Ti2Be17 (R-3m, α, Nb2Be17 type) was studied experimentally, and its unit cell equals c = 10.79 Å.

Mo2N (β, tetragonal) was studied experimentally, and its unit cell equals a = 4.21 Å, c = 8.06 Å.

Ni3Pb2S2 was studied experimentally, and its unit cell equals a = 11.15 Å, c = 13.66 Å.

As measured, SF4 (Fm-3m, cubic) is found to have a unit cell of a = 6.761 Å.

As measured, DyBiTe3 (R-3m, Bi2Te2S type) is found to have a unit cell of a = 4.14 Å, c = 31.02 Å.

As measured, Rh2MnTl (B2, B2 disordered, doubled L2_1-type cell) is found to have a unit cell of a = 6.324 Å.

As measured, RbCs2C60 (polycrystal) is found to have a unit cell of a = 14.555 Å.

As measured, PrGa2 (P6/mmm, C32) is found to have a unit cell of a = 4.28 Å, c = 4.28 Å.